[experimental] K2MnF4 (uniaxial (Ising)): magnetic order = antiferromagnetic
[experimental] La0.7Cd0.3MnO3 (perovskite): magnetic order = ferromagnetic
[experimental] GdBa2Cu3O7 (rare-earth moments, k=[1/2,1/2,1/2]): magnetic order = antiferromagnetic
[experimental] SrRu0.4Ti0.6O3 (polycrystal): magnetic order = ferromagnetic
[experimental] La0.67Ca0.33MnO3 (5 K): magnetic order = ferromagnetic
[experimental] DyCrO3 (perovskite): magnetic order = antiferromagnetic
[experimental] Tb (basal-plane ferromagnet below 220 K, helical above): magnetic order = ferromagnetic
[experimental] RbMnF4(H2O) (collinear): magnetic order = antiferromagnetic
[experimental] Pr0.667Ca0.333MnO3 (Pnma, orthorhombic, CE-type, canted with ferromagnetic component below about 100 K): magnetic order = antiferromagnetic
[experimental] CrSe2 (monolayer, MBE-grown epitaxial monolayer): magnetic order = antiferromagnetic
[experimental] FeN (Fm-3m, γ‴, rock salt): magnetic order = antiferromagnetic
[experimental] Fe3Se4 (NiAs type): magnetic order = ferrimagnetic
[experimental] Fe0.53Rh0.47: magnetic order = ferromagnetic
[experimental] URhAl (P-62m, ZrNiAl type): magnetic order = ferromagnetic
[experimental] NiO (AF2 structure): magnetic order = antiferromagnetic
[experimental] ErFeO3 (orthorhombic distorted perovskite, Fe spins slightly canted, weak ferromagnetism): magnetic order = antiferromagnetic